By experiment, one obtains for La3Ga5SiO14 (langasite) an elastic constant C44 of 53.5 GPa.
By experiment, one obtains for SiO2 (quartz, trigonal) an elastic constant C44 of 57.9 GPa.